formula, source, spin-orbit splitting of the valence band [eV]
AgGaS2, experimental, 0
NaI, experimental, 1.4
"Si (Fd-3m, diamond)", experimental, 0.04
"CdS (F-43m, zinc blende, at liquid nitrogen or helium temperature)", experimental, 0.06